Values from experiment

Task: give the experimental result for Gd2Fe17 (R-3m, Th2Zn17 type).
Answer: unit cell a = 8.54 Å, c = 12.43 Å

Q: What unit cell has been measured for Ba2SiS4 (orthorhombic)?
A: b = 6.79 Å.

Task: give the experimental result for Rb2LiTmCl6 (Fm-3m, elpasolite (cubic K2NaAlF6 type)).
Answer: unit cell a = 10.3 Å

Task: give the experimental result for TiS2 (P-3m1, CdI2 type).
Answer: unit cell a = 3.41 Å, c = 5.72 Å

Q: What unit cell has been measured for MgLiBi?
A: a = 6.75 Å.

Q: What unit cell has been measured for Pb9Sb8S21 (semseyite)?
A: c = 24.59 Å.

Q: What unit cell has been measured for FClO2 (solid, tentative monoclinic indexing, Z = 4, 77 K)?
A: a = 8.7 Å, b = 6.2 Å, c = 4.7 Å.

Task: give the experimental result for Ho6Pb2Se11 (orthorhombic).
Answer: unit cell b = 13.4 Å

Q: What unit cell has been measured for CuBa2Ca3Cu4O12 (1234, nominal oxygen content)?
A: c = 17.99 Å.

Task: give the experimental result for Yb2PdGe3 (P63/mmc, powder, Lu2CoGa3 type, direct synthesis).
Answer: unit cell a = 8.46 Å, c = 8.15 Å

Task: give the experimental result for Cr5S6 (P-31c, hexagonal).
Answer: unit cell a = 5.98 Å, c = 11.51 Å

Task: give the experimental result for GdMnO3 (orthorhombic).
Answer: unit cell c = 7.43 Å

Q: What unit cell has been measured for Fe21Mo2C6 (Fm-3m, Cr23C6 type)?
A: a = 10.63 Å.

Q: What unit cell has been measured for Ce2(SO4)3(H2O)9 (P63/m, hexagonal)?
A: a = 11.08 Å, c = 8.08 Å.

Q: What unit cell has been measured for In2S3 (I41/amd, β)?
A: a = 7.61 Å, c = 32.24 Å.

Task: give the experimental result for BaO.
Answer: unit cell a = 5.52 Å